Reported measurements

Experiments find that Zr0.97Y0.06O2.03 (ceramic, tetragonal, under 0.6% voids) has a Poisson's ratio of 0.3124.

Experiments find that Be (approximate handbook value) has a Poisson's ratio of 0.027.

Experiment gives Ti3SiC2 (P63/mmc) a Poisson's ratio of 0.2.

Experiments find that SnF2 (monoclinic, Hill average of single-crystal constants, 293 K) has a Poisson's ratio of 0.216.

Experiments find that TiO2 (P42/mnm, rutile, Hill average from single-crystal constants, 298 K) has a Poisson's ratio of 0.277.

Experiment gives Fe (α bcc) a Poisson's ratio of 0.29.

Experiments find that Zr (298 K) has a Poisson's ratio of 0.34.

Experiment gives Ru (hcp) a Poisson's ratio of 0.25.

Experiments find that Al6Si2O13 (ceramic, mullite, porosity below 5%, 296 K) has a Poisson's ratio of 0.25.

Experiment gives BN (F-43m, polycrystal, cubic, sintered single-phase compact) a Poisson's ratio of 0.138.

Experiments find that SiC (ceramic, hot-pressed, sample density 3.177 g/cm3) has a Poisson's ratio of 0.161.

Experiments find that Pb has a Poisson's ratio of 0.391.

Experiments find that AlN (ceramic, hot pressed, nearly 100% dense) has a Poisson's ratio of 0.245.

Experiment gives CaMg(CO3)2 (dolomite, isotropic polycrystal average) a Poisson's ratio of 0.3.

Experiment gives Pd a Poisson's ratio of 0.37.

Experiment gives Cd (polycrystal) a Poisson's ratio of 0.29.